- LiCaAlF6 (P-31c, Li2ZrF6 type): band gap (lab-measured) 12.65 eV
- AgI (from conductivity slope or optical absorption edge, not stated which, 298 K): band gap (lab-measured) 2.8 eV
- Na2KSb (Cs-activated photocathode): band gap (lab-measured) 1.0 eV
- Ba4Ge2PbSe8Br2 (orthorhombic): band gap (lab-measured) 1.95 eV
- InP (cubic, direct, 300 K): band gap (lab-measured) 1.34 eV
- InP: band gap (lab-measured) 1.37 eV
- YCrB4 (from exp(Eg/2kT) fit, resistivity vs temperature, 300 to 1100 K): band gap (lab-measured) 0.17 eV
- PbTe (direct, at L point, 298 K): band gap (lab-measured) 0.31 eV
- Al0.35Ga0.15In0.5P (film, indirect, X-Γ PL peak energy, disordered alloy, on GaAs, photoluminescence, 12 K): band gap (lab-measured) 2.33 eV
- NaI (film, from absorption step assigned to band-to-band transition, optical absorption, 20 K): band gap (lab-measured) 5.8 eV
- Li2In2GeSe6 (monoclinic): band gap (lab-measured) 2.3 eV
- Pb0.98Mn0.02S (Fm-3m, NaCl type): band gap (lab-measured) 0.38 eV